Values from experiment

Experiments find that SiO2 (amorphous, film, ion-beam sputtered, annealed at 550 C) has a Poisson's ratio of 0.18.